- C (Fd-3m, diamond, approximate): transverse speed of sound (measured) 11000 m/s
- Ce: transverse speed of sound (measured) 1230 m/s
- Zn4Si2O7(OH)2(H2O) (hemimorphite, single observed shear mode, near a-b plane; along = direction cosines, along [-0.469,-0.882,0.047], 298 K): transverse speed of sound (measured) 2543 m/s
- SiC (ceramic, α): transverse speed of sound (measured) 7900 m/s
- Fe (Armco iron (commercially pure)): transverse speed of sound (measured) 3240 m/s
- Pb (from measured elastic properties): transverse speed of sound (measured) 700 m/s
- Pb (approximate typical value, 298 K): transverse speed of sound (measured) 700 m/s
- Be (hexagonal, polarised perpendicular to c, in the basal plane): transverse speed of sound (measured) 8480 m/s
- Al (T2 mode, along [110]): transverse speed of sound (measured) 2920 m/s
- Ti2SC (polycrystal): transverse speed of sound (measured) 5248 m/s
- LiNbO3 (R3c, congruent composition, polarised along Z, along a): transverse speed of sound (measured) 4801.2 m/s
- SiO2 (amorphous): transverse speed of sound (measured) 3766 m/s
- IrSb3 (Im-3, skutterudite, 298 K): transverse speed of sound (measured) 2717 m/s
- Ba (Im-3m, bcc, 293 K): transverse speed of sound (measured) 1325 m/s
- Ag (approximate typical value, 298 K): transverse speed of sound (measured) 1700 m/s
- Cu (approximate representative value): transverse speed of sound (measured) 2300 m/s